Experimental results

- InAs: piezoelectric coefficient d14 (lab-measured) -1.14 pC/N